{"formula": "GeTe (approximate)", "source": "experimental", "ferroelectric Curie temperature [°C]": 352}
{"formula": "KNbO3 (perovskite, transition to cubic phase)", "source": "experimental", "ferroelectric Curie temperature [°C]": 435}
{"formula": "Bi5Ti3FeO15 (Aurivillius, approximate; A21am to I4/mmm transition)", "source": "experimental", "ferroelectric Curie temperature [°C]": 750}
{"formula": "PbZr0.52Ti0.48O3 (ceramic, sintered in air)", "source": "experimental", "ferroelectric Curie temperature [°C]": 392}